Measured properties

Th (Fm-3m, α, fcc, for H, 573 to 1173 K) by measurement -> activation energy of diffusion 0.4228 eV
Si (for O, 1573 K) by measurement -> activation energy of diffusion 2.44 eV